Laboratory data

Q: What monoclinic angle β has been measured for LaB3O6?
A: 93.63 °.

Task: give the experimental result for Na8.5(AlS4)0.5(SiS4)1.5 (monoclinic).
Answer: monoclinic angle β 93.368 °

Q: What monoclinic angle β has been measured for TlSn2F5 (monoclinic)?
A: 90.07 °.

Task: give the experimental result for Li2Si (mC12).
Answer: monoclinic angle β 113.4 °

Task: give the experimental result for Ca2SiO4 (β (monoclinic), stabilised with 0.5% B2O3).
Answer: monoclinic angle β 94.6 °

Task: give the experimental result for Al2O3 (θ).
Answer: monoclinic angle β 103.79 °

Task: give the experimental result for Na2B4O5(OH)4(H2O)8 (borax, 145 K).
Answer: monoclinic angle β 106.79 °

Task: give the experimental result for Fe2Al9Si4O22(OH)2 (staurolite, 298 K).
Answer: monoclinic angle β 90 °

Task: give the experimental result for Ca3ZrSi2O9 (baghdadite, natural, about 11% Ti on Zr site).
Answer: monoclinic angle β 91.1 °

Task: give the experimental result for Cr(NH3)2(H2O)2(HP2O7)(H2O)2.
Answer: monoclinic angle β 105.09 °

Q: What monoclinic angle β has been measured for NiCr2Se4 (monoclinic)?
A: 91 °.

Task: give the experimental result for NH4PO3 (IV).
Answer: monoclinic angle β 100 °

Task: give the experimental result for Pb15Mg4Nb8Ti3O45 (ceramic, monoclinic Cm perovskite, 298 K).
Answer: monoclinic angle β 89.88 °

Task: give the experimental result for RhBi2 (arsenopyrite, 298 K).
Answer: monoclinic angle β 117.73 °

Task: give the experimental result for K5Eu2FSi4O13.
Answer: monoclinic angle β 92.248 °

Task: give the experimental result for Mg5(CO3)4(OH)2(H2O)4 (hydromagnesite, monoclinic, pseudo-orthorhombic).
Answer: monoclinic angle β 90 °